Measured properties

- MgO (from single-crystal elastic compliances, along [100], 298 K): Young's modulus (experimental) 250 GPa
- BN (ceramic, α, hot-pressed, along parallel to hot-pressing direction, 623 K): Young's modulus (experimental) 60.31 GPa
- FeB (293 K): Young's modulus (experimental) 343.23 GPa
- Cd (electrodeposit): Young's modulus (experimental) 55 GPa
- GaSb (along [111], 298 K): Young's modulus (experimental) 103.3 GPa
- Ni (bulk, 300 K): Young's modulus (experimental) 208 GPa
- Be (hexagonal): Young's modulus (experimental) 305 GPa
- NiCoFe (fcc): Young's modulus (experimental) 162.3 GPa
- Si3N4 (α, whiskers, along whisker axis): Young's modulus (experimental) 385 GPa
- Ca (Fm-3m, fcc, annealed, 300 K): Young's modulus (experimental) 19.6 GPa
- Co0.5128Al0.4850 (Pm-3m, polycrystal, B2, 1303 K): Young's modulus (experimental) 219 GPa
- SiC (P63mc, 6H, approximate value): Young's modulus (experimental) 450 GPa
- Cu (commercial oxygen-free copper, 298 K): Young's modulus (experimental) 117 GPa
- HfN (Fm-3m, rock salt): Young's modulus (experimental) 411 GPa
- B4C (ceramic, hot-pressed armor-grade): Young's modulus (experimental) 465 GPa
- Zr: Young's modulus (experimental) 101 GPa
- Gd (derived from other measured elastic data): Young's modulus (experimental) 56.2 GPa
- Mo (polycrystal, high-strength wire): Young's modulus (experimental) 365 GPa
- SiC (whisker, along whisker axis): Young's modulus (experimental) 483 GPa
- Cr (cubic, 298 K): Young's modulus (experimental) 278.38 GPa
- Cu (polycrystal, commercial oxygen-free and deoxidized copper, 298 K): Young's modulus (experimental) 117 GPa
- Ti0.5Nb0.5 (polycrystal, β, annealed 800 C, water quenched): Young's modulus (experimental) 85 GPa
- Al (polycrystal): Young's modulus (experimental) 70.2 GPa
- AuSn4 (Aea2, bulk specimen): Young's modulus (experimental) 71.1 GPa
- Zr0.8Y0.4O2.2 (cubic, dynamic modulus, along [101], 298 K): Young's modulus (experimental) 215 GPa
- Al2O3 (hexagonal): Young's modulus (experimental) 427 GPa
- Be2C (293 K): Young's modulus (experimental) 386 GPa
- Li0.12Na0.88Ta0.4Nb0.6O3 (ceramic, conventional ceramic, mainly P21ma polymorph): Young's modulus (experimental) 105.8 GPa
- Sm0.75Y0.25S (Fm-3m, NaCl type, along [100]): Young's modulus (experimental) 58.55 GPa
- Ni (commercial purity, 99.0% min): Young's modulus (experimental) 207 GPa
- TiAl (γ, approximate, 298 K): Young's modulus (experimental) 170 GPa
- Nb (Im-3m, polycrystal, bcc, recrystallized sheet, in vacuum, 1173 K): Young's modulus (experimental) 107.7 GPa